{"formula": "EuSO4 (3d5/2, Eu(II) signal, relative to vacuum level, for Eu)", "source": "measured", "core-level binding energy [eV]": 1130.8}
{"formula": "MoO2 (3d5/2, for Mo)", "source": "measured", "core-level binding energy [eV]": 229.6}
{"formula": "ZnO (film, 2p1/2, for Zn)", "source": "measured", "core-level binding energy [eV]": 1045}
{"formula": "Ga (3s, relative to Fermi level, for Ga)", "source": "measured", "core-level binding energy [eV]": 159.4}
{"formula": "La2(SO4)3 (3d5/2, for La)", "source": "measured", "core-level binding energy [eV]": 838.4}
{"formula": "Er (3s, for Er)", "source": "measured", "core-level binding energy [eV]": 2206}
{"formula": "SnO2 (film, 4d, unresolved doublet peak centre, for Sn)", "source": "measured", "core-level binding energy [eV]": 27.2}
{"formula": "Te (3d5/2, for Te)", "source": "measured", "core-level binding energy [eV]": 573.1}
{"formula": "CoSb3 (skutterudite, 3d5/2, for Sb)", "source": "measured", "core-level binding energy [eV]": 528.1}
{"formula": "PbSe (3d5/2, Na and Cl doped, for Se)", "source": "measured", "core-level binding energy [eV]": 53.4}
{"formula": "Tb (3d5/2, for Tb)", "source": "measured", "core-level binding energy [eV]": 1241.1}
{"formula": "CuS (2p3/2, for Cu)", "source": "measured", "core-level binding energy [eV]": 932.2}